Measured properties

In the laboratory, Ca (enthalpy of atomisation at 298 K, from standard state, 298 K) shows a cohesive energy of 178.2 kJ/mol. In the laboratory, NiTe shows a cohesive energy of 660 kJ/mol. According to lab measurements, Ge (atomisation enthalpy at 298.15 K, 298 K) has a cohesive energy of 376.6 kJ/mol. In the laboratory, Te (enthalpy of atomisation at 298 K, 298 K) shows a cohesive energy of 200 kJ/mol. In the laboratory, B (standard enthalpy of atomisation) shows a cohesive energy of 565 kJ/mol. According to lab measurements, Pr (enthalpy of atomisation at 298 K, 298 K) has a cohesive energy of 372.8 kJ/mol. In the laboratory, Cs (standard enthalpy of atomization) shows a cohesive energy of 76 kJ/mol. According to lab measurements, Mg (atomization enthalpy of standard state, 298 K) has a cohesive energy of 147.3 kJ/mol. According to lab measurements, Fe (bcc) has a cohesive energy of 413 kJ/mol. In the laboratory, Th (atomization enthalpy at 298 K, not 0 K, 298 K) shows a cohesive energy of 602 kJ/mol. In the laboratory, Sm (hhc stacking, sublimation enthalpy at 298 K, 298 K) shows a cohesive energy of 206.7 kJ/mol. In the laboratory, K (Im-3m, bcc, sublimation enthalpy) shows a cohesive energy of 90 kJ/mol.